Laboratory data

compound & method & resistivity [μΩ cm] \\
\hline
Zn (293 K) & experiment & 5.92 \\
ThP (Fm-3m, rocksalt, specimen not of high purity or density, 293 K) & experiment & 34 \\